- YBa2Cu3O7 (zero field, transition midpoint): superconducting temperature (experimental) 92.8 K
- URhGe (Pnma): superconducting temperature (experimental) 0.26 K
- NbN (Fm-3m, film, B1, highest among sputtered films, main transition): superconducting temperature (experimental) 16.6 K
- Rb2KC60 (fcc, sample 1 of 2, same nominal composition): superconducting temperature (experimental) 24.4 K
- SmBa2Cu3O7 (ceramic, orthorhombic 1-2-3, transition midpoint; oxygen content 7-delta): superconducting temperature (experimental) 90.5 K
- La1.59Na0.41CuO4 (transition midpoint; nominal O4): superconducting temperature (experimental) 18 K
- Nb0.6Rh0.4 (P42/mnm, σ): superconducting temperature (experimental) 4.21 K
- V2Ta (P63/mmc, C14, high-temperature modification): superconducting temperature (experimental) 10 K
- Hg2Ba2Y0.6Ca0.4Cu2O8 (I4/mmm, highest Tc, O8-delta): superconducting temperature (experimental) 45 K
- Co0.10Zr0.90 (P63/mmc, A3, solid solution): superconducting temperature (experimental) 3.9 K
- La (one of two listed values): superconducting temperature (experimental) 4.87 K
- Nb (bcc): superconducting temperature (experimental) 9.2 K
- Nb3Au (Pm-3n, Cr3Si type, after ordering anneal): superconducting temperature (experimental) 11.5 K
- Tl2Ba2CuO6 (ceramic, Tl-2201, sintered powder annealed in N2, quenched from 873 K): superconducting temperature (experimental) 85 K
- Nb3Sn (film, nominal value): superconducting temperature (experimental) 18 K
- HgMg3 (hP8 (Na3As type)): superconducting temperature (experimental) 0.17 K